Experimental results

| compound | heat of adsorption [kJ/mol], lab-measured |
|---|---|
| Ni ((111) face, extrapolated to zero coverage, for CO, 300 K) | 131 |
| W (approximate average over crystal planes, for CO) | 300 |
| Fe ((111) face, α, initial, low coverage, dissociative, for H2) | 88 |
| Ti (initial heat of chemisorption, for O2) | 986.8 |
| SiO2 (silicalite (MFI), microporous pure-silica zeolite, zero loading, for C2H6) | 31 |
| W (polycrystal, low coverage, for CO, 298 K) | 420 |
| Rh ((111) face, desorption activation energy, zero-coverage limit, for CO) | 155 |
| Nb (standard enthalpy, third-law analysis assuming mobile adsorption, for Bk, 1660 K) | 386 |